Laboratory data

- NbCl5: density (measured) 2.77 g/cm³
- Na4Al3Si3O12Cl (P-43n, sodalite): density (measured) 2.2 g/cm³
- Ca3Fe2(SiO4)3 (Ia-3d, garnet, given as specific gravity): density (measured) 3.9 g/cm³
- Mn5Si3 (P63/mcm, Mn5Si3 type): density (measured) 6.024 g/cm³